Values from experiment

formula & method & unit cell \\
\hline
Eu2PdSi3 (powder) & experiment & c = 4.36 Å \\
GeMo3 (Pm-3n, A15) & experiment & a = 4.93 Å \\
AlP (F-43m, zincblende, 300 K) & experiment & a = 5.46 Å \\
Co2Al5 (hexagonal) & experiment & a = 7.67 Å, c = 7.62 Å \\
SrZnSi (P63/mmc, Ni2In type) & experiment & a = 4.3 Å, c = 9.02 Å \\
Ca5(PO4)3OH (hydroxyapatite) & experiment & a = 9.42 Å, c = 6.88 Å \\
Fe0.557Ni0.443 (powder, γ, 1937 angstrom scale, probably kX units, 288 K) & experiment & a = 3.59 Å \\
Rh2FeSn (tetragonally distorted Heusler, 293 K) & experiment & a = 4.15 Å, c = 6.91 Å \\
TlHo3C (Pm-3m, cubic antiperovskite) & experiment & a = 4.85 Å \\
V2S3 (powder, hexagonal) & experiment & a = 6.59 Å, c = 22.13 Å \\
Cu2MnSiS4 (orthorhombic) & experiment & c = 6.19 Å \\
ZrSe1.85 (powder) & experiment & a = 3.77 Å, c = 6.16 Å \\
YCo12B6 (R-3m, SrNi12B6 type, 298 K) & experiment & a = 9.44 Å \\
PbZn(VO4)(OH) (descloizite) & experiment & a = 9.42 Å, b = 7.59 Å, c = 6.06 Å \\
GdBe13 & experiment & a = 10.27 Å \\
MnCoGe (orthorhombic ordered Co2P type, 298 K) & experiment & a = 5.96 Å, b = 3.82 Å, c = 7.05 Å \\